Reported measurements

Researchers measured ZrSiO4 (at 589 nm, zircon, high type, along c) and found that its refractive index is 2.

Researchers measured (NH4)2S2O8 (at 589 nm, monoclinic, middle principal value, 298 K) and found that its refractive index is 1.5.

Researchers measured LiB3O5 (at 1100 nm, least principal value) and found that its refractive index is 1.6.

When LiClO3 (at 589 nm, orthorhombic, least principal value) is measured, the refractive index is 1.6.

Researchers measured K3Cr(CN)6 (at 589 nm, least principal value, 298 K) and found that its refractive index is 1.5.

When LiB3O5 (Pna21, at 253.7 nm, greatest principal value) is measured, the refractive index is 1.7.

Researchers measured GaAs (near the band-gap wavelength) and found that its refractive index is 3.6.

Researchers measured AlO(OH) (at 589 nm, boehmite, single listed index) and found that its refractive index is 1.6.

When ZnSe (at 5000 nm) is measured, the refractive index is 2.5.

When Al2(SO4)(OH)4(H2O)7 (at 589 nm, aluminite, greatest principal value, 298 K) is measured, the refractive index is 1.5.

When SiO2 (amorphous, film, PECVD film, annealed overnight in air at 450 C) is measured, the refractive index is 1.4.

Researchers measured K2Cu(SO4)2(H2O)6 (P21/c, at 589 nm, cyanochroite, middle principal value) and found that its refractive index is 1.5.

When KNbO3 (at 632.8 nm, orthorhombic, along c, 298 K) is measured, the refractive index is 2.2.

Researchers measured MgAl2O4 (at 589 nm, spinel) and found that its refractive index is 1.7.

Researchers measured MgSO4 (at 589 nm, rhombic) and found that its refractive index is 1.6.

Researchers measured MgO and found that its refractive index is 1.8.

Researchers measured Ca8H2(PO4)6(H2O)5 (at 589 nm, octacalcium phosphate, triclinic, middle principal value) and found that its refractive index is 1.6.

When Li2Na4Fe2Si12O30 (at 589 nm, emeleusite) is measured, the refractive index is 1.6.

When BaF2 (at luminescence peak) is measured, the refractive index is 1.5.

Researchers measured KNO3 (at 656 nm, least principal value) and found that its refractive index is 1.3.

When Al2SiO5 (Pnnm, at 589 nm, andalusite, least principal value) is measured, the refractive index is 1.6.

Researchers measured KAlSiO4 (at 589 nm, orthorhombic, greatest principal value) and found that its refractive index is 1.5.

Researchers measured FeSO4(H2O)7 (P21/c, at 589 nm, melanterite, least principal value) and found that its refractive index is 1.5.

Researchers measured Ca2MgSi2O7 (at 589 nm, akermanite, along c) and found that its refractive index is 1.6.